Task: give the experimental result for SiO2 (β, low-temperature form, labelled β, 298 K).
Answer: standard entropy 10.06 cal/(mol K)

Q: What standard entropy has been measured for Pb3O4 (298 K)?
A: 50.5 cal/(mol K).

Q: What standard entropy has been measured for Na2SiO3 (298 K)?
A: 27 cal/(mol K).

Q: What standard entropy has been measured for PbS (Fm-3m, NaCl type, 298 K)?
A: 21.83 cal/(mol K).

Q: What standard entropy has been measured for CeO2 (fluorite, 298 K)?
A: 14 cal/(mol K).

Task: give the experimental result for AlCl3(H2O)6 (298 K).
Answer: standard entropy 76.03 cal/(mol K)

Task: give the experimental result for Zr (298 K).
Answer: standard entropy 9.2 cal/(mol K)

Q: What standard entropy has been measured for Sm2O3 (includes estimated low-temperature extrapolation, 298.15 K)?
A: 36.1 cal/(mol K).

Task: give the experimental result for CdS (P63mc, wurtzite, 298 K).
Answer: standard entropy 16.5 cal/(mol K)

Q: What standard entropy has been measured for CoSO4 (298 K)?
A: 27.1 cal/(mol K).

Q: What standard entropy has been measured for Ca5(PO4)3OH (apatite, 298 K)?
A: 93.3 cal/(mol K).

Q: What standard entropy has been measured for Cd(OH)Cl (298 K)?
A: 21 cal/(mol K).